Experimental results

formula	Poisson's ratio (lab-measured)
TaC (298 K)	0.24